composition	isomer shift (measured) [mm/s]
Fe(OH)2 (against alpha-Fe; dispersed on carbon electrode at -1.1 V, in 4 M KOH, for Fe)	1.1
FeS2 (powder, pyrite, relative to alpha-iron; in flotation concentrate, for Fe, 300 K)	0.37
Mo (dilute 57Fe impurity in host metal, relative to metallic iron, for Fe, 298 K)	0.049
(NH4)2OsBr6 (69.6 keV line of 189Os, relative to 189Ir metal source, for Os)	0.073
K2Os(CN)5NO(H2O) (189Os 69.6 keV transition, relative to 189Ir metal source, for Os)	0.066
(Mg0.99Fe0.01)3Si2O5(OH)4 (antigorite, against Fe metal; octahedral Fe3+, for Fe, 298 K)	0.36
FeSO4 (relative to Fe metal, for Fe)	1.25
SbF5 (relative to 121Sb in SnO2, for Sb, 77 K)	2.23
KI (relative to I in ZnTe, 127I, for I, 4.2 K)	0.14
Sr3Fe2O6.9 (relative to iron metal, for Fe, 298 K)	0
Mg2Sn (centre shift relative to SnO2 (BaSnO3), for Sn)	1.82
TbRhSn (P-62m, Fe2P type, relative to BaSnO3 at 295 K, for Sn, 295 K)	1.79
Pt (dilute 57Fe impurity in host metal, relative to metallic iron, for Fe, 298 K)	0.349
SbCl3 (polycrystal, relative to InSb at 20 K, for Sb, 20 K)	-5.9
TmFe4B (against alpha-Fe, 6i site, 3 B neighbours, for Fe, 300 K)	-0.2
NpS (237Np, against NpAl2, for Np, 4.2 K)	18.5
YSr2Cu2.8Fe0.2O7 (relative to alpha-Fe; doublet II, square-pyramidal Cu(2) site; oxygen content nominal, for Fe, 298 K)	-0.004
Cs2RuBr5(NO) (centre shift relative to Ru metal, for Ru, 4.2 K)	-0.47
FeTiO3 (R-3, ilmenite, relative to stainless steel, for Fe, 300 K)	1.2
Fe2O3 (maghemite, relative to stainless steel, for Fe, 300 K)	0.5
FeN0.102 (Fm-3m, austenite, vs alpha-Fe at room temperature; Fe with N only in second shell (ordered-model fit), for Fe)	0.02
KICl4 (127I, relative to I in ZnTe, for I, 4.2 K)	-1.4
Fe3C (Pnma, cementite (θ), against α-Fe; extracted from tempered Fe-C-Si alloy, for Fe, 298 K)	0.19
KFe3AlSi3O10(OH)2 (annite, relative to Fe foil, Fe2+ at M1 site, natural sample with some Fe3+, for Fe, 298 K)	1.15
FeOOH (lepidocrocite (γ), relative to alpha-Fe, for Fe, 300 K)	0.37
Cr (dilute 57Co(57Fe) impurity in host, relative to sodium nitroprusside, for Fe, 298 K)	0.075
ZnS (F-43m, sphalerite, relative to stainless steel; Fe2+ impurity in ZnS, for Fe, 300 K)	0.75
Co(OH)2 (α, vs alpha-Fe, 57Co-doped source, emission sign convention (opposite to absorber), for Fe, 298 K)	-1.34
KFe3(SO4)2(OH)6 (powder, jarosite, relative to alpha-Fe; K-rich natural mineral, Chino mine, for Fe, 193 K)	0.43
Fe0.35V2O5 (C2/m, powder, θ, relative to metallic iron, first of two doublets, for Fe, 293 K)	0.23
Co2MnSn (Fm-3m, polycrystal, L2_1, relative to CaSnO3, approximate, arc-melted bulk, for Sn, 298 K)	1.4
XeF2 (solid, vs xenon clathrate at 4.2 K, for Xe, 4.2 K)	0.1